When Er (P63/mmc, hcp, 298 K) is measured, the Young's modulus is 69.9 GPa.
Researchers measured Au (273 K) and found that its Young's modulus is 79.04 GPa.
When Fe80B20 (amorphous) is measured, the Young's modulus is 152 GPa.
Researchers measured Pb and found that its Young's modulus is 15.26 GPa.
When SiO2 (amorphous, silica glass, 296 K) is measured, the Young's modulus is 72 GPa.
Researchers measured Al2O3 (rhombohedral) and found that its Young's modulus is 360 GPa.
Researchers measured Al2O3 (ceramic, 99.7 wt% commercial sintered alumina, specific density above 3.7) and found that its Young's modulus is 350 GPa.
Researchers measured Lu (polycrystal, 298 K) and found that its Young's modulus is 68 GPa.
When SiC (α (hexagonal)) is measured, the Young's modulus is 440 GPa.
When C (amorphous, film, amorphous carbon (a-C), cathodic arc film, 100 nm thick on Si, 0.2 mN peak load, 298 K) is measured, the Young's modulus is 280 GPa.
When C (polycrystal, graphite, bulk polycrystalline) is measured, the Young's modulus is 6.9 GPa.
When Cr is measured, the Young's modulus is 294 GPa.
Researchers measured MgO (along [110]) and found that its Young's modulus is 316 GPa.
Researchers measured WC (hexagonal) and found that its Young's modulus is 722 GPa.
Researchers measured C (diamond, approximate value) and found that its Young's modulus is 1200 GPa.
When Re (297 K) is measured, the Young's modulus is 469 GPa.